Task: give the experimental result for Rh0.452Mo0.548 (P63/mmc, hcp, annealed at 1700 C).
Answer: unit cell a = 2.76 Å, c = 4.43 Å

Task: give the experimental result for Ni5P2 (LT, annealed at 850 °C, in Ni-P-Sn multiphase sample).
Answer: unit cell a = 6.62 Å

Q: What unit cell has been measured for LiTaO3 (R3c, melt Ta/Li ratio 0.95, 298 K)?
A: a = 5.15 Å, c = 13.78 Å.

Task: give the experimental result for LaNbO4 (M (monoclinic)).
Answer: unit cell a = 5.57 Å, b = 11.53 Å, c = 5.2 Å